As measured, NbN (film, sputtered on glass, (111)-oriented) is found to have a superconducting temperature of 13 K.
Bi2Sr2Ca2Cu3O10 was studied experimentally, and its superconducting temperature equals 107 K.
Au2Bi was studied experimentally, and its superconducting temperature equals 1.84 K.
As measured, Zr (bulk) is found to have a superconducting temperature of 0.6 K.